- ThO2: work function (measured) 2.96 eV
- U: work function (measured) 3.63 eV